When Bi (R-3m, at 589 nm, α-arsenic type) is measured, the refractive index is 2.26.

When CaSO4 (Cmcm, at 589 nm, anhydrite, natural mineral, greatest principal value) is measured, the refractive index is 1.615.

When KH2AsO4 (at 486.1 nm, in the basal plane) is measured, the refractive index is 1.576.

When SiO2 (at 10000 nm, quartz, in the basal plane) is measured, the refractive index is 2.6653.

When As2S2 (realgar, lithium light, greatest principal value, 298 K) is measured, the refractive index is 2.61.

Researchers measured Al2SiO5 (at 589 nm, sillimanite, pale brown crystal, least principal value) and found that its refractive index is 1.6612.

Researchers measured K3Sc(SO4)3 (at 589 nm, least principal value) and found that its refractive index is 1.528.

When Ca4O3I2(H2O)15 (at 589 nm, greatest principal value) is measured, the refractive index is 1.595.